Values from experiment

formula	bulk plasmon energy (experimental) [eV]
CdTe (film)	16.9
As (amorphous)	16.69
Mg (film)	10.3
KCl	13
Mg	11
C (amorphous, amorphous carbon; averaged over plasmon momenta)	25
ZnO (from loss function, E parallel to c, along c)	18.12
ReO3	2.1
C (graphite, approximate, pi electron plasmon)	7
C (graphite, lower-energy of two plasmon peaks)	7
Ga	14
Al	14.97